- PbS (Fm-3m, galena): density (experimental) 7.562 g/cm³
- UBe13: density (experimental) 4.4 g/cm³
- Ag2GeS3 (orthorhombic, calculated from lattice parameters): density (experimental) 4.828 g/cm³
- Cu: density (experimental) 8.98 g/cm³